Measured properties

Cu (low temperature, calorimetric) | experimental | Debye temperature 343 K
Ag (from elastic constants measured near 0 K, elastic) | experimental | Debye temperature 226 K
Sb (polycrystal, from Moessbauer line area, 4.5-150 K) | experimental | Debye temperature 163 K
Kr (Fm-3m, fcc, 30 K) | experimental | Debye temperature 60 K
Sb2Se3 (Pnma, orthorhombic) | experimental | Debye temperature 240 K
Ho (elastic) | experimental | Debye temperature 188 K
KCl (Fm-3m, rocksalt, low-temperature limit, calorimetric) | experimental | Debye temperature 235 K
Ba (bcc, calorimetric, 298 K) | experimental | Debye temperature 116 K
Ge (fitted where Cm = half of 3R, calorimetric) | experimental | Debye temperature 360 K
Al2Au (from 197Au recoil-free fraction) | experimental | Debye temperature 192 K
MnSi (P213, polycrystal, B20, low-temperature fit, 2-18 K, calorimetric) | experimental | Debye temperature 534 K
Mn (from low-temperature T^3 heat capacity, calorimetric) | experimental | Debye temperature 450 K
Ag (resistivity) | experimental | Debye temperature 200 K
NaAlSi2O6 (jadeite, elastic) | experimental | Debye temperature 719 K
NaF (from measurements near half the Debye temperature) | experimental | Debye temperature 445 K
I (Debye fit to specific heat over the temperature range, calorimetric, 22 to 298 K) | experimental | Debye temperature 106 K
SiO2 (amorphous, calculated from average sound velocity, elastic) | experimental | Debye temperature 494 K
GaSb (F-43m, zincblende, 300 K) | experimental | Debye temperature 266 K
Si (cubic, elastic, 0 K) | experimental | Debye temperature 648.87 K
As (from heat capacity at T near half the Debye temperature, calorimetric) | experimental | Debye temperature 275 K
Gd (low-temperature value) | experimental | Debye temperature 176 K
Tb (from data near half the Debye temperature, calorimetric) | experimental | Debye temperature 175 K
LiF (limit T to 0 K, calorimetric, 0 K) | experimental | Debye temperature 737 K
LiBr (Fm-3m, NaCl structure, elastic, 298 K) | experimental | Debye temperature 249 K